[lab-measured] Fe0.765Si0.235: Curie temperature = 860 K
[lab-measured] Eu2PdSi3 (ordering of Eu R1 sites; R2 sites order near 10 K): Curie temperature = 40 K
[lab-measured] Gd3Mn2GaGe2O12 (Ia-3d, ceramic, garnet, approximate, ferrimagnetic ordering temperature): Curie temperature = 8 K
[lab-measured] La1.2Sr1.5Ca0.3Mn1.99Fe0.01O7 (3D ferromagnetic ordering): Curie temperature = 70 K
[lab-measured] Er2Ir2O7 (Fd-3m, pyrochlore, weak ferromagnetic transition): Curie temperature = 140 K
[lab-measured] Mn3O4: Curie temperature = 42 K
[lab-measured] BiMnO3 (perovskite): Curie temperature = 103 K
[lab-measured] Cu(NH4)2Br4(H2O)2 (normal, not deuterated): Curie temperature = 1.789 K
[lab-measured] EuO (Fm-3m, film, rock-salt, 50 nm film, slight Eu excess suspected, 500 Oe, Brillouin function fit): Curie temperature = 71 K
[lab-measured] Ca2Ru0.9Mn0.1O4 (onset of weak ferromagnetic order, competing antiferromagnetic coupling): Curie temperature = 130 K
[lab-measured] GdAl2: Curie temperature = 173 K
[lab-measured] La0.65Sr0.3Ce0.05Mn0.85Cu0.15O3 (rhombohedral): Curie temperature = 275 K
[lab-measured] Yb14MnBi11 (I41/acd, powder, Ca14AlSb11 type): Curie temperature = 60 K
[lab-measured] GdCo0.15Al1.85 (Fd-3m, C15): Curie temperature = 20 K
[lab-measured] Lu2Ni17: Curie temperature = 601 K
[lab-measured] Fe0.764Al0.236: Curie temperature = 673 K
[lab-measured] Er (P63/mmc, hexagonal close-packed): Curie temperature = 19 K
[lab-measured] CsMnF4: Curie temperature = 21 K
[lab-measured] Mn0.5Fe2.15O3.3F0.7 (Fd-3m, spinel): Curie temperature = 723 K
[lab-measured] La0.5Sm0.2Ba0.3MnO3: Curie temperature = 225 K
[lab-measured] Y3Sc0.9Fe4.1O12: Curie temperature = 320 K
[lab-measured] Sm3Co11B4 (P6/mmm): Curie temperature = 458 K
[lab-measured] Ni(IO3)2(H2O)2: Curie temperature = 3.2 K
[lab-measured] Ba2Zn2Fe12O22 (Y-type): Curie temperature = 403 K